Task: give the experimental result for Fe3RhN (γ'-Fe4N type, semihard itinerant ferromagnet).
Answer: magnetic order ferromagnetic

Task: give the experimental result for CuCl2(H2O)2 (1 K).
Answer: magnetic order antiferromagnetic

Q: What magnetic order has been measured for BaFe2As2 (Fe sublattice, spin-density wave)?
A: antiferromagnetic.

Q: What magnetic order has been measured for ErNi2B2C (moments antiferromagnetic within ab-layers)?
A: antiferromagnetic.

Q: What magnetic order has been measured for Pt3Fe (ordered stoichiometric alloy, low temperature)?
A: antiferromagnetic.

Task: give the experimental result for TbNiC2 (orthorhombic).
Answer: magnetic order antiferromagnetic

Task: give the experimental result for Gd(OH)3.
Answer: magnetic order antiferromagnetic

Task: give the experimental result for Bi0.7Pb0.3Fe0.7Ti0.3O3 (tetragonal perovskite, G-type, below 4 K).
Answer: magnetic order antiferromagnetic